Table 5. Bandgap of some solids
Material	E_g (eV)
Pd2HfIn	0
PdP2	0.65
Cs2PdBr6	1.6
Pd3B	0